Values from experiment

Experiment gives Gd2O3 (monoclinic, third of three Gd sites, relative to 155Eu/154SmPd3 source at 12 K, for Gd, 12 K) an isomer shift of 0.49 mm/s.
Experiment gives Zn0.3Fe2.7O4 (powder, spinel, relative to alpha-Fe at room temperature, tetrahedral A site, for Fe, 298 K) an isomer shift of 0.28 mm/s.
Experiment gives Sm2Fe17N2.6 (9d site, relative to room-temperature alpha-iron, for Fe, 85 K) an isomer shift of 0.045 mm/s.
Experiment gives Ni (dilute 181Ta impurity in host metal (181W source), relative to Ta metal absorber; extrapolated to room temperature from above the Curie temperature, for Ta, 298 K) an isomer shift of -39.5 mm/s.